Values from experiment

compound, source, density [g/cm³]
"Cs2Hg2USe5 (monoclinic, 153 K)", lab-measured, 6.47
LiB3O5 (298 K), lab-measured, 2.47